Experimental results

According to lab measurements, Al (typical value, 293 K) has a work function of 4.2 eV.